Laboratory data

formula, source, unit cell
"ZrScMo2VO12 (powder, orthorhombic, 298 K)", measured, "a = 13.166 Å, b = 9.494 Å, c = 9.585 Å"
Be2SiO4 (phenacite), measured, "a = 12.472 Å, c = 8.252 Å"
TaAl3 (tetragonal), measured, c = 8.536 Å
"PbI2 (P-3m1, hexagonal, layered)", measured, "a = 4.557 Å, c = 6.979 Å"
Tl2Ba2CuO6 (2201), measured, "a = 5.46 Å, b = 5.47 Å, c = 23.23 Å"
"RbNb2O5F (Fd-3m, powder, pyrochlore-related, 298 K)", measured, a = 10.49 Å
"Ta (bcc, 293 K)", measured, a = 3.303 Å
"Pb0.8Sn0.2Se (Fm-3m, NaCl type, grown without irradiation)", measured, a = 6.095 Å
"Al3Zr (Pm-3m, L1_2)", measured, a = 4.08 Å
"Nb2SnTa (Pm-3n, A15)", measured, a = 5.28 Å
"Pb9Sb22S42 (zinkenite, hexagonal, smaller cell, half the a and c of other reports)", measured, "a = 22.108 Å, c = 4.327 Å"
"MgNiSb (cubic, CaF2-related)", measured, a = 6.04 Å
Mg2Si (CaF2 type), measured, a = 6.403 Å
Cs3Ir(NO2)6 (J2_1 or related), measured, a = 11.17 Å
"SmNi2B2C (I4/mmm, 298 K)", measured, c = 10.254 Å
"Tm2Fe3Si5 (P4/mnc, Sc2Fe3Si5 type)", measured, "a = 10.37 Å, c = 5.4 Å"
"W2C (P-3m1, Mo2C type)", measured, "a = 3.001 Å, c = 4.736 Å"
Ba8Ni6N7, measured, "a = 9.487 Å, b = 16.578 Å, c = 12.137 Å"
AlMnGe (tetragonal), measured, "a = 3.91 Å, c = 5.943 Å"
"K4Ge4Se10 (monoclinic, second modification, 100 K)", measured, "a = 9.98 Å, b = 9.705 Å, c = 23.184 Å"
"TlDyS2 (monoclinic, unique axis c)", measured, "a = 7.05 Å, b = 15.88 Å, c = 4.06 Å"
PbWO4 (III (high-pressure form)), measured, "a = 12.709 Å, b = 7.048 Å, c = 7.348 Å"
NbSi2 (hexagonal), measured, "a = 4.785 Å, c = 6.576 Å"
"K2SnCl6 (Fm-3m, K2PtCl6 type (J1_1))", measured, a = 9.99 Å